Values from experiment

SiO2 (P3221, α-quartz, 298 K) | measured | formation enthalpy -910.7 kJ/mol
CrF2 (298 K) | measured | formation enthalpy -778 kJ/mol